Laboratory data

Measurements on TiO2 (film, Ti 2p, C 1s at 284.8 eV, fibrous layer on Ti, for Ti) yield a core-level binding energy of 458.5 eV.

Measurements on NaBF4 (1s, for Na) yield a core-level binding energy of 1072.7 eV.

Measurements on Eu2O3 (3d5/2, for Eu) yield a core-level binding energy of 1131 eV.

Measurements on Rh (4p, for Rh) yield a core-level binding energy of 48.3 eV.

Measurements on LiF (1s, for F) yield a core-level binding energy of 688 eV.

Measurements on Pt (4p3/2, for Pt) yield a core-level binding energy of 520 eV.

By experiment, one obtains for Y0.70Ca0.30MnO3 (2p3/2, C 1s at 284.8 eV, for Mn) a core-level binding energy of 642.1 eV.

By experiment, one obtains for BaO (O 1s, average of database entries, for O) a core-level binding energy of 528.9 eV.